Reported measurements

| compound | electron–phonon coupling constant, measured |
|---|---|
| Pb0.9Bi0.1 (tunnelling) | 1.66 |